- BaO (Fm-3m, rock salt, 298 K): Grüneisen parameter (experimental) 1.631
- Mg2SiO4 (Pnma, forsterite, 100 K): Grüneisen parameter (experimental) 1.2
- MgO (Fm-3m, halite): Grüneisen parameter (experimental) 1.44
- Ne (solid, low-temperature limit, approximate): Grüneisen parameter (experimental) 2.58
- KCl (Fm-3m, rock-salt, thermodynamic, from thermal expansion, compressibility and specific heat): Grüneisen parameter (experimental) 1.49
- KI (Fm-3m, NaCl structure, thermodynamic, low temperature): Grüneisen parameter (experimental) 0.28
- Mg2SiO4 (1700 K): Grüneisen parameter (experimental) 1.14
- CaF2 (Fm-3m, fluorite, 295.5 K): Grüneisen parameter (experimental) 1.839
- Ti (at normal volume (V/V0 = 1)): Grüneisen parameter (experimental) 1.18
- CaCO3: Grüneisen parameter (experimental) 0.56
- Be3Al2(SiO3)6 (P6/mcc, beryl, 298 K): Grüneisen parameter (experimental) 0.09
- Zn2GeO4 (phenacite, high-temperature limit): Grüneisen parameter (experimental) 0.31
- KF (Fm-3m, NaCl structure, 298 K): Grüneisen parameter (experimental) 1.58
- Nb: Grüneisen parameter (experimental) 1.58
- Cu (at normal volume (V/V0 = 1)): Grüneisen parameter (experimental) 2.04
- CsI (Pm-3m, CsCl structure, low-temperature limit (T to 0 K)): Grüneisen parameter (experimental) 2.01
- AgBr (Fm-3m, rock salt, 298 K): Grüneisen parameter (experimental) 2.354
- MgAl2O4 (fcc, high-temperature limit): Grüneisen parameter (experimental) 1.41
- Al (from thermal expansion data, 298 K): Grüneisen parameter (experimental) 2.17
- Bi (trigonal, 298 K): Grüneisen parameter (experimental) 1.14
- H2 (hcp, para-hydrogen, from volume dependence of calorimetric Debye temperature, extrapolated to zero pressure): Grüneisen parameter (experimental) 2.344
- H2 (P63/mmc, hcp, pure para-H2, lattice, 4.2 K): Grüneisen parameter (experimental) 2.2
- NaCl (from measured bulk modulus, expansion and heat capacity, 294 K): Grüneisen parameter (experimental) 1.614
- RbBr (Fm-3m, NaCl structure, low-temperature limit (T to 0 K)): Grüneisen parameter (experimental) -0.03